Measured properties

| formula | core-level binding energy [eV], lab-measured |
|---|---|
| Ti (Ti 2p3/2, for Ti) | 453.6 |
| TiO2 (film, 2p1/2, Cr-doped micro-arc oxidation film, for Ti) | 464.5 |
| Mo (L3 (2p3/2), for Mo) | 2520.2 |
| C (1s, for C) | 284.2 |
| Er (4p3/2, for Er) | 320.2 |
| Ga (M2 (3p1/2), for Ga) | 107 |
| Rh (3d5/2, for Rh) | 307.5 |
| Mo2N (3p3/2, for Mo) | 394.3 |